Experiments find that Rb3TaO8 (K3CrO8 type) has a unit cell of a = 7.06 Å, c = 8.07 Å.
Experiment gives Pa (α, tetragonal) a unit cell of a = 3.92 Å, c = 3.24 Å.